Reported measurements

Ti(ClO4)4 (C2/c, monoclinic, shortest, for Ti-O, 173 K) | experimental | bond length 2 Å